(NH4)4Sn2S6(H2O)3 (tetragonal, 298 K) | experimental | unit cell a = 8.592 Å, c = 22.996 Å
CdTe (300 K) | experimental | unit cell a = 6.481 Å
Na12Al12Si12O48(H2O)19 (P-62c, Losod) | experimental | unit cell a = 12.9 Å, c = 10.5 Å
GdPdSn (TiNiSi type) | experimental | unit cell a = 7.254 Å, b = 4.618 Å, c = 7.912 Å
Pb9Sb8S21 (semseyite) | experimental | unit cell b = 11.936 Å
Ba3Co2Fe24O41 (Z-type) | experimental | unit cell a = 5.88 Å, c = 52.3 Å
Pb(OH)Cl (laurionite) | experimental | unit cell a = 9.72 Å, b = 4.06 Å, c = 7.11 Å
TcAl4 (monoclinic) | experimental | unit cell a = 5.1 Å, b = 17 Å, c = 5.1 Å
WO2Cl2 (orthorhombic) | experimental | unit cell a = 3.87 Å, b = 3.892 Å, c = 13.882 Å
NaSn18SbTe20 (cubic) | experimental | unit cell a = 6.325 Å
SnF2 (monoclinic) | experimental | unit cell a = 13.353 Å, b = 4.908 Å, c = 13.783 Å
K2Ca2Mg(SO4)4(H2O)2 (polyhalite) | experimental | unit cell a = 6.96 Å, b = 6.97 Å, c = 8.97 Å
Fe0.4Te0.6 (P63/mmc, NiAs type) | experimental | unit cell a = 3.816 Å, c = 5.654 Å
Cu2P4O12(H2O)8 | experimental | unit cell a = 8.526 Å, b = 7.058 Å, c = 7.155 Å
ZrC0.98 (Fm-3m, ceramic, rock-salt, sintered commercial powder, 1.9 wt% Hf, 0.3 wt% O) | experimental | unit cell a = 4.692 Å
Ag2O (Pn-3m, cubic C3) | experimental | unit cell a = 4.726 Å
Y (Im-3m, bcc, high-temperature allotrope) | experimental | unit cell a = 4.11 Å
Ca2CuO2Cl2 (I4/mmm, K2NiF4 type) | experimental | unit cell a = 3.866 Å, c = 14.975 Å
Ba0.9Mg0.1MnO3 (powder, 2H hexagonal perovskite, nominal composition, minor Ba3Mn2O8 and MnO2 present, 298 K) | experimental | unit cell a = 5.7 Å, c = 4.8 Å
InSb (F-43m, zincblende) | experimental | unit cell a = 6.478 Å
MnSe (Fm-3m, α, NaCl type, 298 K) | experimental | unit cell a = 5.462 Å
La0.5Ca0.45Na0.05MnO3 (powder, orthorhombic perovskite, Pbnm, 298 K) | experimental | unit cell a = 5.434 Å, b = 5.409 Å, c = 7.627 Å
MnAl (P4/mmm, L1_0) | experimental | unit cell a = 3.92 Å, c = 3.54 Å
LiBr (fcc, 298 K) | experimental | unit cell a = 5.501 Å
SrCl2(H2O)2 (monoclinic) | experimental | unit cell a = 11.71 Å, b = 6.39 Å, c = 6.67 Å
PdAs2 (Pa-3, pyrite) | experimental | unit cell a = 5.98 Å
Mg4Zn7 | experimental | unit cell a = 25.96 Å, b = 5.24 Å, c = 14.28 Å
Li7Cd4.5Ge4Se16 (orthorhombic) | experimental | unit cell a = 14.165 Å, b = 8.299 Å, c = 6.687 Å
NaReF6 (cubic, NaSbF6 type) | experimental | unit cell a = 8.18 Å
Ti3O5 (low-temperature monoclinic, 298 K) | experimental | unit cell a = 9.76 Å, b = 3.8 Å, c = 9.43 Å
CsInSiSnSe6 | experimental | unit cell a = 10.498 Å, c = 9.525 Å
PuFe2 (Fd-3m, MgCu2 type) | experimental | unit cell a = 7.189 Å